Reported measurements

formula & method & bond length [Å] \\
\hline
KI (cation-anion distance, half the cubic cell edge, for K-I) & experiment & 3.53 \\
SrHfO3 (Pm-3m, perovskite, for Hf-O) & experiment & 2.04 \\
Al2Si4O10(OH)2 (P-1, pyrophyllite, one-layer triclinic, mean of tetrahedral distances, for Si-O) & experiment & 1.618 \\
AgBiO3 (R-3, powder, ilmenite, mean over BiO6 octahedron, for Bi-O, 295 K) & experiment & 2.12 \\